By experiment, one obtains for NdB6 (for Nd, 620 to 1030 K) an effective paramagnetic moment of 3.8 μB. By experiment, one obtains for MnBr2 (Curie-Weiss law not obeyed, for Mn, 298 K) an effective paramagnetic moment of 5.8 μB. By experiment, one obtains for UCu5 (F-43m, AuBe5 type, for U) an effective paramagnetic moment of 3.5 μB. By experiment, one obtains for UB4 (P4/mbm, ThB4 type, for U) an effective paramagnetic moment of 3.4 μB. Measurements on Rb2CrCl4(H2O)2 (approximate, common value for the salt series, for Cr, 90 to 295 K) yield an effective paramagnetic moment of 4.8 μB. By experiment, one obtains for YbFe4Sb12 (polycrystal, filled skutterudite, per formula unit, Curie-Weiss fit above 100 K, includes any Fe4Sb12 contribution, for Yb) an effective paramagnetic moment of 3.1 μB. Measurements on HoFe4P12 (Im-3, filled skutterudite, for Ho) yield an effective paramagnetic moment of 10 μB. By experiment, one obtains for Cs2CoF4 (for Co) an effective paramagnetic moment of 4.6 μB. Measurements on Gd2Fe14B (from hyperbolic Curie-Weiss fit, for Fe) yield an effective paramagnetic moment of 4.1 μB. By experiment, one obtains for Ni2MnGa (Fm-3m, L2_1, per formula unit, one Mn, for Mn) an effective paramagnetic moment of 4.8 μB. By experiment, one obtains for V(H2O)6SO4 (for V, 300 K) an effective paramagnetic moment of 3.7 μB. Measurements on EuAu2Si2 (for Eu) yield an effective paramagnetic moment of 6.7 μB.